Reported measurements

formula, source, melting point [°C]
Ta (rounded to nearest 10 C), measured, 3000